Measured properties

Th (polycrystal, β, for Mo, 1698 to 1873 K) by measurement -> activation energy of diffusion 216 kJ/mol
S (for S, in the basal plane, 353 to 368 K) by measurement -> activation energy of diffusion 215.2 kJ/mol
Co2SiO4 (for O) by measurement -> activation energy of diffusion 456 kJ/mol
Ni0.87Cr0.13 (for Cr, 1223 to 1473 K) by measurement -> activation energy of diffusion 229 kJ/mol